composition & method & Schottky barrier for electrons [eV] \\
\hline
GaP (on one {111} polar face, (111) or (-1-1-1) not identified; ion-pumped evaporation, with Au) & experiment & 1.27 \\
TiO2 (approximate, after annealing in air at 250 C for 1 h, with Pt) & experiment & 0.9 \\